Laboratory data

- In (standard enthalpy of atomisation, not 0 K, 298 K): cohesive energy (measured) 58 kcal/mol
- Nb: cohesive energy (measured) 174 kcal/mol
- Ir (Fm-3m, A1, heat of sublimation at 298 K, 298 K): cohesive energy (measured) 160 kcal/mol
- Sb (enthalpy of atomisation at 298 K, 298 K): cohesive energy (measured) 63 kcal/mol
- Au (standard enthalpy of atomisation, 298 K): cohesive energy (measured) 87 kcal/mol
- Mg (298 K): cohesive energy (measured) 36 kcal/mol
- Cs (enthalpy of sublimation): cohesive energy (measured) 19 kcal/mol
- Dy (enthalpy of sublimation at 298 K, 298 K): cohesive energy (measured) 71 kcal/mol